## InAs (thermal gap, 298 K)
Lab-measured results
band gap: 0.35 eV

## Zn3As2 (direct, optical measurements, 5 K)
Lab-measured results
band gap: 1.11 eV

## BN (cubic, indirect)
Lab-measured results
band gap: 6.2 eV

## KBr (film, absorption shoulder assigned to onset of band-to-band transitions, optical absorption)
Lab-measured results
band gap: 7.8 eV

## LiF
Lab-measured results
band gap: 14.2 eV

## CuSm3GeS7 (hexagonal, approximate)
Lab-measured results
band gap: 2.29 eV

## ZnS (F-43m, zincblende, Cr2+-doped laser material, 300 K)
Lab-measured results
band gap: 3.8 eV

## InAs (0 K value from Varshni fit to temperature dependence, 0 K)
Lab-measured results
band gap: 0.42 eV

## Sb2Os
Lab-measured results
band gap: 0.2 eV

## GaN (hexagonal, direct)
Lab-measured results
band gap: 3.5 eV

## P (black, orthorhombic, linear extrapolation to 0 K)
Lab-measured results
band gap: 0.33 eV

## Ba3GeTeS4 (orthorhombic)
Lab-measured results
band gap: 2.5 eV

## SrZnGeS4 (orthorhombic)
Lab-measured results
band gap: 3.63 eV

## Tl6SeI4 (P4/mnc, direct)
Lab-measured results
band gap: 1.86 eV

## FeSi2 (β, direct, from optical measurements, approximate)
Lab-measured results
band gap: 0.87 eV

## CdTe (bulk, 10 K)
Lab-measured results
band gap: 1.6 eV